Laboratory data

[measured] In0.27Tl0.73 (Im-3m, bcc, tunnelling): electron–phonon coupling constant = 1.092
[measured] Nb3Ga (Pm-3n, A15): electron–phonon coupling constant = 1.7
[measured] CaC6: electron–phonon coupling constant = 0.7
[measured] Cu: electron–phonon coupling constant = 0.08
[measured] Ta (tunnelling): electron–phonon coupling constant = 0.73